Reported measurements

Experiments find that Tb (α, fitted from -36 to 102 C) has a Curie-Weiss temperature of 237 K. Experiment gives Cu0.952Mn0.048 a Curie-Weiss temperature of 20 K. Experiments find that UGa3 (Pm-3m, Cu3Au type, modified Curie-Weiss fit, 67 to 300 K) has a Curie-Weiss temperature of -2080 K. Experiment gives LiMnF5 a Curie-Weiss temperature of -10 K.